Reported measurements

Researchers measured Ga2O3 (C2/m, 1.1e+17 carriers per cm³, β, n-type, e-beam evaporated contact, ideality factor 1.05, with Pd) and found that its Schottky barrier for electrons is 1.27 eV.
Researchers measured AlAs ((100) face, MBE (1x1) surface, with Al) and found that its Schottky barrier for electrons is 0.97 eV.
Researchers measured GaAs ((100) face, sputtered and/or annealed clean surface, with Au) and found that its Schottky barrier for electrons is 0.77 eV.
Researchers measured Si (film, 2e+16 carriers per cm³, n-type epitaxial layer, ideality factor 1.04, with Ti) and found that its Schottky barrier for electrons is 0.5 eV.
Researchers measured Si (n-type; contact is a silicide of the listed metal, with Ho) and found that its Schottky barrier for electrons is 0.37 eV.
Researchers measured Si ((111) face, flat-band barrier, vacuum-cleaved surface, with Au) and found that its Schottky barrier for electrons is 0.82 eV.
Researchers measured InP ((110) face, n-type, clean UHV-cleaved surface, with Ag) and found that its Schottky barrier for electrons is 0.42 eV.
When Al2O3 (film, passive or anodic film on its parent metal, in electrolyte, with Al) is measured, the Schottky barrier for electrons is 2 eV.
Researchers measured GaAs ((110) face, n-type, AC surface, with Au, 300 K) and found that its Schottky barrier for electrons is 0.95 eV.
When InP ((110) face, n-type, chemically etched surface, with Pt, 300 K) is measured, the Schottky barrier for electrons is 0.52 eV.
When ZnO (n-type, highest reported value, with Au, 300 K) is measured, the Schottky barrier for electrons is 0.65 eV.
Researchers measured Si ((111) face, n-type, with Pd2Si) and found that its Schottky barrier for electrons is 0.74 eV.
When Si (lightly doped n-type, with B) is measured, the Schottky barrier for electrons is 0.95 eV.
Researchers measured GaAs (n-type, vacuum-cleaved surface, with Pt, 300 K) and found that its Schottky barrier for electrons is 0.86 eV.
Researchers measured Si (n-type, with Ag) and found that its Schottky barrier for electrons is 0.83 eV.
When In0.1Ga0.9N (film, 6e+17 carriers per cm³, n-type, contact annealed at 300 C, with Ir) is measured, the Schottky barrier for electrons is 0.88 eV.
When Si ((111) face, laterally homogeneous, image-force corrected, with Pt) is measured, the Schottky barrier for electrons is 0.88 eV.
When GaAs ((100) face, n-type, with Au) is measured, the Schottky barrier for electrons is 0.89 eV.
Researchers measured In0.1Ga0.9N (film, 6e+17 carriers per cm³, n-type, contact annealed at 400 C, with Ir) and found that its Schottky barrier for electrons is 1.11 eV.
When Si ((111) face, clean cleaved surface, with Au) is measured, the Schottky barrier for electrons is 0.73 eV.
When Al2O3 (film, approximate, MOCVD film on GaN, reverse bias -1 V, with Ni) is measured, the Schottky barrier for electrons is 3.5 eV.
When Si (n-type; contact is a silicide of the listed metal, with Dy) is measured, the Schottky barrier for electrons is 0.37 eV.
When GaAs (film, 1e+16 carriers per cm³, MOCVD-grown GaAs, metal deposited in UHV, with Mo) is measured, the Schottky barrier for electrons is 0.87 eV.
When GaAs (n-type, cleaned in sealed N2 ambient, essentially oxide-free, with Ni) is measured, the Schottky barrier for electrons is 0.57 eV.